Laboratory data

Q: What Pockels coefficient has been measured for LiTaO3 (linear coefficient)?
A: 22 pm/V.